KH2PO4 (293 K) was studied experimentally, and its elastic constant C11 equals 71.65 GPa. LaB6 (200 K) was studied experimentally, and its elastic constant C11 equals 474 GPa. RbCl (295 K) was studied experimentally, and its elastic constant C11 equals 36.46 GPa. Si was studied experimentally, and its elastic constant C11 equals 167.72 GPa. As measured, Ni (cubic, magnetically saturated, 298 K) is found to have an elastic constant C11 of 249 GPa. KBr (300 K) was studied experimentally, and its elastic constant C11 equals 34.19 GPa. As measured, Mo (bcc) is found to have an elastic constant C11 of 450 GPa. As measured, Al2O3 (298 K) is found to have an elastic constant C11 of 497.6 GPa.